[experimental] KY(WO4)2 (undoped host): thermal conductivity = 3.3 W/(m K)